| composition | static permittivity, measured |
|---|---|
| Si (microwave, resistivity 10^3 ohm cm) | 11.7 |
| KH2PO4 (along c) | 21.8 |